- Ba (400 K): linear thermal expansion coefficient (experimental) 21 10⁻⁶/K